formula & method & saturation magnetostriction [10⁻⁶] \\
\hline
Mn1.05Fe1.95O4 (saturation, along [100], 293 K) & experiment & -28 \\